Q: What electron mobility has been measured for InAs0.79Sb0.21 (polycrystal, n-type, 473 K)?
A: 1.2 m²/(V s).

Task: give the experimental result for ZnS (300 K).
Answer: electron mobility 0.01 m²/(V s)

Q: What electron mobility has been measured for InSb (film, 2.4e+15 carriers per cm³, n-type, 5 um MBE layer on GaAs(100), Hall, 77 K)?
A: 5.1 m²/(V s).

Task: give the experimental result for Ge (approximate, 300 K).
Answer: electron mobility 0.45 m²/(V s)

Task: give the experimental result for HgTe0.6Se0.4 (F-43m, polycrystal, 7.8e+17 carriers per cm³, zincblende, Hall, 373 K).
Answer: electron mobility 1 m²/(V s)

Task: give the experimental result for AlSb (zincblende, 298 K).
Answer: electron mobility 0.02 m²/(V s)

Q: What electron mobility has been measured for In0.53Ga0.47As (film, 8.2e+17 carriers per cm³, Si-doped n-type, at 1.42 T, epitaxial on InP, Hall, 300 K)?
A: 0.55 m²/(V s).

Q: What electron mobility has been measured for InSb (approximate, 298 K)?
A: 8 m²/(V s).

Task: give the experimental result for InAs (F-43m, zincblende, 298 K).
Answer: electron mobility 3.2 m²/(V s)

Task: give the experimental result for InSb (298 K).
Answer: electron mobility 7.8 m²/(V s)

Q: What electron mobility has been measured for InAs (film, 1.3e+15 carriers per cm³, undoped epitaxial layer on n++-InAs, 77 K)?
A: 7.9 m²/(V s).

Q: What electron mobility has been measured for ZnSe (intrinsic, 300 K)?
A: 0.053 m²/(V s).

Q: What electron mobility has been measured for InSb (corrected for carrier velocity spread, 300 K)?
A: 8 m²/(V s).

Q: What electron mobility has been measured for Cd3As2 (film, approximate, low-temperature plateau, evaporated 2 um film, Hall)?
A: 0.25 m²/(V s).

Q: What electron mobility has been measured for Si (1e+15 carriers per cm³, n-type bulk, rounded value, 298 K)?
A: 0.14 m²/(V s).

Q: What electron mobility has been measured for C (Fd-3m, diamond, highest reported value, Hall, 300 K)?
A: 0.18 m²/(V s).

Task: give the experimental result for HgSe (5.5e+18 carriers per cm³, Hall, 200 K).
Answer: electron mobility 0.93 m²/(V s)

Task: give the experimental result for Si (intrinsic, pure).
Answer: electron mobility 0.14 m²/(V s)

Task: give the experimental result for GaSb (293 K).
Answer: electron mobility 0.6 m²/(V s)

Task: give the experimental result for ZnS (300 K).
Answer: electron mobility 0.012 m²/(V s)

Task: give the experimental result for InSb (film, 2e+16 carriers per cm³, n-type, 5 um MBE layer on GaAs(100), Hall, 300 K).
Answer: electron mobility 4.1 m²/(V s)

Task: give the experimental result for Ge (pure, lattice-limited, 300 K).
Answer: electron mobility 0.38 m²/(V s)

Q: What electron mobility has been measured for CdS?
A: 0.037 m²/(V s).

Task: give the experimental result for GaAs (intrinsic, 300 K).
Answer: electron mobility 0.8 m²/(V s)